For LiMgBi, $E_g$ = 0.4 eV. The conduction band of dilithium tungstate (Li2WO4) lies about 4.1 eV above its valence band.